Measured properties

PbCO3 (Pnma, at 589 nm, cerussite, mean over optical directions) | lab-measured | refractive index 2
HIO3 (at 1064 nm, α, greatest principal value) | lab-measured | refractive index 1.9
CdSe (at 1060 nm, in the basal plane, 293 K) | lab-measured | refractive index 2.5
Cd3Sc2(GeO4)3 (at 589 nm) | lab-measured | refractive index 2
GaAs (amorphous, film, flash-evaporated, annealed to 280 °C) | lab-measured | refractive index 3.6
NaF (average index) | lab-measured | refractive index 1.3
MgF2 (at 4000 nm) | lab-measured | refractive index 1.4
TiO2 (P42/mnm, rutile, in the basal plane) | lab-measured | refractive index 2.5
BeSeO4(H2O)4 (at 589 nm, orthorhombic, greatest principal value) | lab-measured | refractive index 1.5
ZnS (P63mc, at 589 nm, wurtzite, single value) | lab-measured | refractive index 2.4
Rb2Ni(SO4)2(H2O)6 (at 687 nm, least principal value) | lab-measured | refractive index 1.5
GaAs (at 1533 nm) | lab-measured | refractive index 3.4